Values from experiment

Researchers measured Cu60Zr40 (amorphous, 293 K) and found that its Vickers hardness is 5.3 GPa.
When Si ((111) face, load 50 gf, 298 K) is measured, the Vickers hardness is 10.8 GPa.
Researchers measured LiNbO3 and found that its Vickers hardness is 5.5 GPa.
Researchers measured NbN and found that its Vickers hardness is 14 GPa.
When Ti3SiC2 (film, cold-sprayed coating) is measured, the Vickers hardness is 3.75 GPa.
When TiN (ceramic, 94% dense, grain size 2.5 um) is measured, the Vickers hardness is 12 GPa.
When Al6Si2O13 (Pbam, ceramic, mullite) is measured, the Vickers hardness is 14 GPa.
When Ti3Al0.8Si0.2Sn0.2C2 (ceramic, 4.9 N load, hot-pressed, essentially fully dense) is measured, the Vickers hardness is 6.4 GPa.
When TiB2 (ceramic, hot-pressed at 1650 C, 94.4% dense, 1173 K) is measured, the Vickers hardness is 7.2 GPa.
When UN (cubic, 300 to 700 K) is measured, the Vickers hardness is 8 GPa.
Researchers measured TiB2 (ceramic, load 5 N, fine-grained, sintered 1200 C at 4 GPa, 1-3% porosity, 293 K) and found that its Vickers hardness is 18.2 GPa.
When TiC0.59 (R-3m, ceramic, ordered trigonal Ti2C, microhardness, annealed 140 h at 970 K, ordered domains 50-100 nm) is measured, the Vickers hardness is 16.8 GPa.
When TiN (polycrystal, nanocrystalline, grain size 50-80 nm, load 0.3 N, pore-free value, N-deficient with C and O impurities) is measured, the Vickers hardness is 26.2 GPa.
When W is measured, the Vickers hardness is 2.75 GPa.
Researchers measured Si3N4 (load 0.05 kgf) and found that its Vickers hardness is 23 GPa.
Researchers measured Al2O3 (ceramic, 3D-printed and sintered, 2.2 um grains) and found that its Vickers hardness is 16.4 GPa.